Laboratory data

[experimental] SiO2 (amorphous, film, 30 nm thermal oxide on Si, Al electrode negative, at 50 uA leakage): breakdown field = 10 MV/cm
[experimental] AlN (ceramic, commercial sintered ceramic): breakdown field = 0.15 MV/cm
[experimental] SiO2 (amorphous, film, PECVD oxide on n-type 3C-SiC, MOS capacitor, wet O2 anneal 950 °C): breakdown field = 9.1 MV/cm
[experimental] Si (at doping of 1e17 cm-3, 298 K): breakdown field = 0.6 MV/cm
[experimental] BeO (ceramic, substrate of density 2.9 g/cm3, 50 Hz): breakdown field = 0.1 MV/cm
[experimental] Zr0.2Sn0.2Ti0.6O2 (amorphous, film, sputtered film): breakdown field = 4.4 MV/cm
[experimental] SiC (P63mc, 6H): breakdown field = 3.8 MV/cm
[experimental] Ge3N4 (film, crystalline, thermal nitridation of GeO2): breakdown field = 1.4 MV/cm
[experimental] SiC (P63mc, 6H, doping 1e17 cm-3, along c, 300 K): breakdown field = 3.2 MV/cm
[experimental] SrTiO3 (film, film with permittivity 183): breakdown field = 1.1 MV/cm
[experimental] ZrO2 (film, reactively sputtered): breakdown field = 4 MV/cm
[experimental] GaSb: breakdown field = 0.05 MV/cm
[experimental] BaTiO3 (amorphous, film, self-healing breakdown): breakdown field = 3 MV/cm
[experimental] SiC (P63mc, 1e+17 carriers per cm³, 6H, n-type, donor density 1e17 cm-3, along c): breakdown field = 3 MV/cm
[experimental] SiC (P63mc, 4H, from 1130 V diode breakdown): breakdown field = 2.2 MV/cm
[experimental] Bi0.4Sr0.6Fe0.4Ti0.6O3 (film, 500 nm film on Nb:SrTiO3, PLD): breakdown field = 3.9 MV/cm